{"formula": "CaAl2Si4O12(H2O)2 (C2/c, at 589 nm, wairakite, greatest principal value)", "source": "measured", "refractive index": 1.502}
{"formula": "K2Ni(SO4)2(H2O)6 (at 671 nm, greatest principal value)", "source": "measured", "refractive index": 1.5022}
{"formula": "KCl (at 10000 nm)", "source": "measured", "refractive index": 1.46}
{"formula": "Be3Al2(SiO3)6 (at 589 nm, beryl, typical value, in the basal plane)", "source": "measured", "refractive index": 1.598}